| formula | bulk modulus [GPa], lab-measured |
|---|---|
| TiO2 (tetragonal, Reuss value from single-crystal elastic constants, 293 K) | 210 |
| Pd | 180 |